{"formula": "Ni (film, electrodeposited, Watts bath, 293 to 473 K)", "source": "experimental", "linear thermal expansion coefficient [10⁻⁶/K]": 14.6}
{"formula": "Mo (Im-3m, bcc, 293 to 1866 K)", "source": "experimental", "linear thermal expansion coefficient [10⁻⁶/K]": 6.65}